composition, source, Néel temperature [K]
K2Cu(SO4)2(H2O)6, experimental, 0.029
Cr95.2Ru4.8, experimental, 558
RbNiCl3, experimental, 11.2
"LiCuVO4 (onset of incommensurate planar spiral order, zero field)", experimental, 2.3